Values from experiment

Task: give the experimental result for LiCl.
Answer: heat of fusion 19.7 kJ/mol

Q: What heat of fusion has been measured for ScCl3?
A: 67.36 kJ/mol.

Task: give the experimental result for Sb2Te3 (R-3m, trigonal).
Answer: heat of fusion 98.95 kJ/mol

Task: give the experimental result for KClO4.
Answer: heat of fusion 20.5 kJ/mol

Q: What heat of fusion has been measured for Te?
A: 17.49 kJ/mol.

Task: give the experimental result for PbF2.
Answer: heat of fusion 14.7 kJ/mol

Q: What heat of fusion has been measured for AgCl?
A: 13 kJ/mol.

Task: give the experimental result for MgAl2O4 (spinel).
Answer: heat of fusion 107 kJ/mol

Task: give the experimental result for V2O4.
Answer: heat of fusion 112.1 kJ/mol

Task: give the experimental result for Cu0.934Ge0.066 (α(Cu) solid solution).
Answer: heat of fusion 9.89 kJ/mol

Q: What heat of fusion has been measured for Cr (bcc)?
A: 19.26 kJ/mol.

Q: What heat of fusion has been measured for KCl (internal energy change on fusion, 1045 K)?
A: 25.5 kJ/mol.

Task: give the experimental result for H2Te.
Answer: heat of fusion 3.7949 kJ/mol

Task: give the experimental result for Si (Fd-3m, diamond).
Answer: heat of fusion 46 kJ/mol

Task: give the experimental result for BeBr2.
Answer: heat of fusion 9.8 kJ/mol

Q: What heat of fusion has been measured for P (white)?
A: 0.629 kJ/mol.